Values from experiment

formula & method & standard entropy [cal/(mol K)] \\
\hline
W5Si3 (298 K) & experiment & 54.9 \\
Sc (298.15 K) & experiment & 8.2 \\
CuCl2 (298 K) & experiment & 26.8 \\
ZnO (298 K) & experiment & 10.4 \\
Cu2O (298 K) & experiment & 22.4 \\
Sm2(SO4)3(H2O)8 (298 K) & experiment & 160.7 \\
KAlSi2O6 (leucite, 298 K) & experiment & 44.1 \\
TiN (nonstoichiometric compound, 298 K) & experiment & 7.24 \\
Na2O2 (298 K) & experiment & 22.7 \\
UO3 (α, 298 K) & experiment & 23.57 \\
UO2 (298 K) & experiment & 18.63 \\
PbSO4 (298 K) & experiment & 35.2 \\
KMg3AlSi3O10F2 (fluorphlogopite, 298.15 K) & experiment & 75.9 \\
Nd (hexagonal) & experiment & 17.54 \\
Pr (P63/mmc, α, dhcp (La-type), 300 K) & experiment & 17.49 \\
Zn (298 K) & experiment & 10 \\
BaTiO3 (298 K) & experiment & 25.8 \\
Cs (298.15 K) & experiment & 20.1 \\
Na2SO3 (298 K) & experiment & 34.9 \\
K2CrO4 (SOL-A, 298 K) & experiment & 47.8 \\
Ta (Im-3m, A2, 298 K) & experiment & 9.9 \\
UAl2 (298 K) & experiment & 25.5 \\
PtS2 (P-3m1, 298 K) & experiment & 17.85 \\
As4O6 (octahedral, 298 K) & experiment & 51.2 \\